Measured properties

Measurements on NaI (298 K) yield a pressure derivative of the bulk modulus of 4.1.
By experiment, one obtains for KI (6-coordinated) a pressure derivative of the bulk modulus of 5.4.
By experiment, one obtains for Au (298 K) a pressure derivative of the bulk modulus of 5.213.
By experiment, one obtains for CsCl a pressure derivative of the bulk modulus of 4.8.
By experiment, one obtains for LiI a pressure derivative of the bulk modulus of 6.15.
By experiment, one obtains for NbO2 (tetragonal, isothermal, Hill average from single-crystal constants, 296 K) a pressure derivative of the bulk modulus of 4.93.
By experiment, one obtains for NaBr (powder, isothermal) a pressure derivative of the bulk modulus of 5.8.
Measurements on (Mg1.66Fe0.24Ca0.02Al0.08)(Si1.94Al0.06)O6 (Pbca, orthopyroxene) yield a pressure derivative of the bulk modulus of 6.7.
By experiment, one obtains for FeOOH (Pnma, goethite, fitted with K0 = 140.3 GPa, 298 K) a pressure derivative of the bulk modulus of 4.6.
Measurements on NaI (Fm-3m, NaCl structure, isothermal, dB_T/dP, 298 K) yield a pressure derivative of the bulk modulus of 5.58.
By experiment, one obtains for MgTe a pressure derivative of the bulk modulus of 4.1.
By experiment, one obtains for (Mg0.85Fe0.11)2H0.16SiO4 (Fd-3m, ringwoodite (γ, spinel structure), isothermal, hydrous, third-order Birch-Murnaghan fit to 45 GPa) a pressure derivative of the bulk modulus of 6.2.